[experimental] Pr2SiO5: unit cell = a = 9.253 Å, b = 7.301 Å, c = 6.938 Å
[experimental] Al2O3 (R-3c): unit cell = a = 4.759 Å, c = 12.91 Å
[experimental] CaSO4(H2O)0.5 (P3121, bassanite, trigonal P3_121, subcell, Z = 3): unit cell = a = 6.937 Å, c = 6.345 Å
[experimental] VNiSi (Co2Si type): unit cell = a = 5.97 Å, b = 3.58 Å, c = 6.922 Å
[experimental] Cu4Cd3 (F-43m, Cu4Cd3 type): unit cell = a = 25.87 Å
[experimental] CsMnBr3 (P63/mmc, CsNiCl3 type): unit cell = c = 6.52 Å
[experimental] UIr (PbBi type, monoclinic): unit cell = a = 5.62 Å, b = 10.59 Å, c = 5.6 Å
[experimental] Ca4Gd6(SiO4)6(OH)2 (P63/m, apatite): unit cell = a = 9.43 Å, c = 6.89 Å
[experimental] Tc (P63/mmc, hcp): unit cell = a = 2.729 Å, c = 4.379 Å
[experimental] Hf0.727Zr0.273TiO4 (ceramic, low-temperature form, slowly cooled from 1200 C): unit cell = a = 4.763 Å, b = 5.533 Å, c = 5.04 Å
[experimental] HgBa2Ca2Cu3O8 (ceramic, Hg-1223): unit cell = c = 15.85 Å
[experimental] Li (P63/mmc, α, hcp, phase stable below -193 C): unit cell = a = 3.111 Å